When ErGa4Ti2 (I4/mmm, powder, YbMo2Al4 type, X-ray density) is measured, the density is 7.32 g/cm³.